Reported measurements

By experiment, one obtains for KNO3 (Pnma, at 687 nm, niter, middle principal value) a refractive index of 1.5.